Values from experiment

Task: give the experimental result for Y3Al5O12 (approximate value).
Answer: thermal conductivity 13 W/(m K)

Task: give the experimental result for Zn (0.2% impurities, 273 K).
Answer: thermal conductivity 114 W/(m K)